Experimental results

- Si ((100) face, effective barrier, Al segregated at interface, saturated value at higher Al implant dose, with NiSi): Schottky barrier for holes (measured) 0.14 eV
- Si ((100) face, p-type, 3e15 cm-3, with Au, 77 K): Schottky barrier for holes (measured) 0.35 eV
- CdTe (p-type, with Pt): Schottky barrier for holes (measured) 0.75 eV
- Si (p-type Si, optical barrier, with NiSi): Schottky barrier for holes (measured) 0.4 eV
- CuInSe2 (p-type, with Al): Schottky barrier for holes (measured) 0.4 eV
- Si ((111) face, p-type, substrate heated during metal deposition, with Ag): Schottky barrier for holes (measured) 0.54 eV
- InP ((100) face, p-type, chemically etched surface, with Ag, 300 K): Schottky barrier for holes (measured) 0.86 eV
- C (film, (111) face, diamond, B-doped p-type, homoepitaxial, with Ni, 300 K): Schottky barrier for holes (measured) 1.6 eV
- GaAs ((100) face, p-type, with Bi): Schottky barrier for holes (measured) 0.61 eV
- SiC (F-43m, 3C, p-type, with Au, 300 K): Schottky barrier for holes (measured) 1.12 eV
- GaSb (p-type, with Au): Schottky barrier for holes (measured) 0.07 eV
- SiC (P63mc, 1.2e+16 carriers per cm³, 4H, p-type, with Ni, 300 K): Schottky barrier for holes (measured) 1.31 eV
- SiC (P63mc, 6H, p-type, with NiAl): Schottky barrier for holes (measured) 1.37 eV
- Si (p-type, with TiSi2): Schottky barrier for holes (measured) 0.52 eV
- GaAs (vacuum cleaved, with Au, 300 K): Schottky barrier for holes (measured) 0.48 eV
- CdTe (interface Fermi level above valence band maximum, with Au): Schottky barrier for holes (measured) 0.68 eV